Laboratory data

Cu (commercial purity, 99.90% Cu) by measurement -> linear thermal expansion coefficient 17 10⁻⁶/K